| compound | effective paramagnetic moment [μB], lab-measured |
|---|---|
| ErAl2 (for Er) | 9.6 |
| Bi1.6Fe0.35Ti2O7 (Fd-3m, pyrochlore, oxygen-deficient, O7-δ; moment at the stated temperature, for Fe, 293 K) | 5.29 |
| PrRu4As12 (Im-3, filled skutterudite, for Pr) | 3.52 |
| NiF2 (for Ni) | 3.6 |